Experimental results

| compound | resistivity [μΩ cm], measured |
|---|---|
| Mo0.819Re0.181 (293 K) | 15.2 |
| Zn (polycrystal, 373.2 K) | 7.8 |
| YB4 (as-grown, in the basal plane, 298 K) | 28.5 |
| Ag (conductivity, 673 K) | 3.77 |
| Al (microbolometer material, 300 K) | 3 |
| Cu0.4801Ni0.5199 (300 K) | 50.01 |
| W (1000 K) | 24.75 |
| Be (293 K) | 3.25 |
| Ta (Im-3m, bcc, 1273 K) | 54.8 |
| As (273 K) | 26 |
| Pd0.5Ag0.5 (electrical conductivity) | 32.3 |
| Cu (pure, annealed, 123 K) | 0.567 |
| Cu4Al3 (ζ2) | 12.2 |
| Cu (hard-drawn wire, 293 K) | 1.77 |
| TiC | 62 |
| Mo (Im-3m, bcc, 293 K) | 5.14 |
| Fe (298 K) | 9.872 |
| Cu (commercial purity, 298 K) | 1.71 |
| Au (conductivity, rounded to integer) | 2.22 |
| Au0.99Sn0.01 (polycrystal, disordered solid solution) | 5.51 |
| Zr (200 K) | 26.4 |
| Fe (pure, 293 K) | 9.61 |
| Ag (373 K) | 2.15 |
| Li (bcc) | 9.26 |
| Fe0.737Si0.166Al0.097 (Sendust ribbon) | 88 |
| Mo2C | 71 |
| Cr (polycrystal, 573.2 K) | 25.2 |
| YBa2Cu4O8 (negative temperature coefficient, along c, 300 K) | 10000 |
| U (273 K) | 24 |
| Ru | 7.14 |
| SN (linear polymer (SN)x, conductivity, along the chains, highest-conductivity direction, 300 K) | 200 |
| Al (film, chip interconnect film, typical value) | 3 |